composition, source, bulk modulus [GPa]
"Al3Ti (I4/mmm, polycrystal, tI8, average of single-crystal constants)", measured, 105.6
"SiO2 (P42/mnm, stishovite)", measured, 280
Be, measured, 117
Cs (300 K), measured, 2
Mg (polycrystal), measured, 34.26
"SiO2 (amorphous, 298 K)", measured, 37.8
Lu2O3 (293 K), measured, 139
Ni (approximate typical value), measured, 170